Values from experiment

Zn3BPO7 (β, hexagonal, calculated from X-ray cell) | measured | density 4.301 g/cm³
Al (373 K) | measured | density 2.69 g/cm³
Ca3Fe2Si3O12 (garnet) | measured | density 3.85 g/cm³
Pr | measured | density 6.774 g/cm³